Reported measurements

- Fe0.05Ni0.05Zr0.90 (approximate): superconducting temperature (lab-measured) 3.9 K
- YBa2Cu3O7 (approximate; nominal O7-delta): superconducting temperature (lab-measured) 92 K
- C (film, diamond, heavily boron-doped, CVD, onset): superconducting temperature (lab-measured) 7.4 K
- Tl1.74Ba1.90La0.10CuO5.50 (polycrystal, as quenched): superconducting temperature (lab-measured) 54 K
- CuMo4S5 (approximate value): superconducting temperature (lab-measured) 11 K
- GdBa2Cu3O7 (approximate, oxygen content 7-delta): superconducting temperature (lab-measured) 92 K
- YBa2Cu4O8 (Y-124, approximate): superconducting temperature (lab-measured) 80 K
- Os: superconducting temperature (lab-measured) 0.65 K
- Pb0.38Bi0.62 (amorphous): superconducting temperature (lab-measured) 6.9 K
- HfV2 (Laves C15): superconducting temperature (lab-measured) 9 K
- YBa2Cu3O6.3 (approximate, oxygen deficiency about 0.7): superconducting temperature (lab-measured) 28 K
- Tl2Ba2CaCu2O8 (I4/mmm, Tl2212, oxygen content 8+δ): superconducting temperature (lab-measured) 110 K
- La1.875Sr0.125CuO4: superconducting temperature (lab-measured) 36 K
- Tl1.75Cd0.25Ba2CuO6 (zero resistance): superconducting temperature (lab-measured) 90 K
- YBa2Cu3O7 (film, in situ film on SrTiO3, sintered at 830 C): superconducting temperature (lab-measured) 94 K
- Ba0.59K0.41Fe2As2 (zero field, entropy-conserving construction): superconducting temperature (lab-measured) 37 K
- Nb3Ge (amorphous, film): superconducting temperature (lab-measured) 3.9 K
- Bi1.8Pb0.2Sr2CuO6 (approximate, nominal composition): superconducting temperature (lab-measured) 9 K
- Zr0.77Rh0.23 (amorphous, liquid-quenched noncrystalline foil): superconducting temperature (lab-measured) 4.1 K
- Mn0.16TaS2(H2O)2: superconducting temperature (lab-measured) 2.6 K
- Cs0.30WO3 (hexagonal tungsten bronze, onset): superconducting temperature (lab-measured) 2 K
- Bi2Sr2Ca4Cu5O14 (film, as-grown MBE film, cation ratio off ideal, oxygen content not determined): superconducting temperature (lab-measured) 30 K
- La0.8Rh4P12 (Im-3, filled skutterudite, extrapolated to ambient pressure): superconducting temperature (lab-measured) 14 K
- Pb2Sr2Eu0.5Ca0.5Cu3O8 (powder, onset of diamagnetism): superconducting temperature (lab-measured) 69 K